Measured properties

- Ni (disordered grain boundary): grain-boundary energy (measured) 0.69 J/m²
- Fe0.942Si0.058 (polycrystal, average high-angle boundary, free energy, 1373 K): grain-boundary energy (measured) 0.617 J/m²